| composition | size of the conduction band offset [eV], lab-measured |
|---|---|
| Ga2O3 (polycrystal, polycrystalline Ga2O3, by oxidation, with GaN, Ga2O3's edge is higher) | 0.1 |